Laboratory data

## Al2SiO4F2 (at 589 nm, topaz, mean index)
Lab-measured results
refractive index: 1.62

## (NH4)2S2O8 (at 589 nm, monoclinic, least principal value, 298 K)
Lab-measured results
refractive index: 1.498

## Al(OH)3 (P-3m1, at 589 nm, bayerite, average index)
Lab-measured results
refractive index: 1.583

## Ca4.981Fe0.930Mn0.123Si5.985O18 (at 589 nm, ferrobustamite, greatest principal value)
Lab-measured results
refractive index: 1.653

## Fe2O3 (at 589 nm, haematite, greatest principal value)
Lab-measured results
refractive index: 3.22

## KCl (Fm-3m, at 10000 nm, sylvite, relative to air, 293 K)
Lab-measured results
refractive index: 1.4566

## ZrO2 (film, at 550 nm)
Lab-measured results
refractive index: 2.17

## BiB3O6 (least principal value)
Lab-measured results
refractive index: 1.7585

## CaMgSi2O6 (C2/c, at 589 nm, diopside, natural crystal, yellow light, least principal value)
Lab-measured results
refractive index: 1.6727

## As2Se3 (amorphous, at 12000 nm, glass)
Lab-measured results
refractive index: 2.7728

## NH4Co(NH3)2(NO2)4 (least principal value)
Lab-measured results
refractive index: 1.7

## LiTaO3 (trigonal (3m), along c)
Lab-measured results
refractive index: 2.18

## Zn3(PO4)2(H2O)4 (Pnma, at 589 nm, hopeite, least principal value)
Lab-measured results
refractive index: 1.574

## AgCl (infrared ATR crystal)
Lab-measured results
refractive index: 2

## LiAlSi2O6(H2O) (at 589 nm, bikitaite, middle principal value)
Lab-measured results
refractive index: 1.521

## KHCO3 (at 589 nm, monoclinic, single index listed)
Lab-measured results
refractive index: 1.482

## Na3Sc(SO4)3(H2O)5 (P63, at 589 nm, hexagonal, in the basal plane)
Lab-measured results
refractive index: 1.51

## C (Fd-3m, film, at 656 nm, diamond, CVD film)
Lab-measured results
refractive index: 2.41

## KAl3Si3O10(OH)2 (at 589 nm, muscovite, natural rose variety, trace Mn, greatest principal value)
Lab-measured results
refractive index: 1.592

## Ca2Mg5Si8O22(OH)2 (at 589 nm, tremolite, mean of principal indices)
Lab-measured results
refractive index: 1.622

## Ca(NH4)2(PO3OH)2(H2O) (at 589 nm, mundrabillaite, natural, least principal value)
Lab-measured results
refractive index: 1.522

## (NH4)3Cr(OH)6Mo6O18(H2O)7 (P-1, thin crystal plates)
Lab-measured results
refractive index: 1.72

## Cs2(UO2)2V2O8 (at 589 nm, synthetic anhydrous analogue of margaritasite, middle principal value)
Lab-measured results
refractive index: 2.49

## CuAl6(PO4)4(OH)8(H2O)5 (at 589 nm, turquoise, greatest principal value)
Lab-measured results
refractive index: 1.65

## SiC (P63mc, 4H, approximate, below the gap and above infrared absorption bands, 300 K)
Lab-measured results
refractive index: 2.6

## AgGaS2 (at 530 nm, along c, 293 K)
Lab-measured results
refractive index: 2.62

## NH4Cl (at 589 nm, α, CsCl type)
Lab-measured results
refractive index: 1.6422

## Rb2SeO4 (at 589 nm, middle principal value, 298 K)
Lab-measured results
refractive index: 1.5537

## NaMgCl3 (at 589 nm, least principal value)
Lab-measured results
refractive index: 1.586

## KAl3Si3O10(OH)2 (at 589 nm, muscovite, middle principal value)
Lab-measured results
refractive index: 1.5968

## GdF3 (film, at 550 nm)
Lab-measured results
refractive index: 1.59

## As2S3 (film, at 560 nm)
Lab-measured results
refractive index: 2.69